Measurements on SiC (β, whisker, along whisker axis) yield a Young's modulus of 620 GPa.